compound, source, band gap [eV]
"CaAlSiN3 (Cmc21, orthorhombic)", experimental, 4.91